## AgInSe2 (I-42d, film, chalcopyrite, direct allowed, substrate at 573 K, 14 nm crystallites, optical absorption)
Experimental results
optical gap: 1.24 eV

## TiO2 (film, anatase, optical transmission)
Experimental results
optical gap: 3.4 eV

## CdO (film, undoped, SILAR-grown)
Experimental results
optical gap: 2.12 eV

## La0.8Ca0.2Cr0.9Co0.1O3 (ceramic, orthorhombic perovskite, UV-visible absorption)
Experimental results
optical gap: 2.44 eV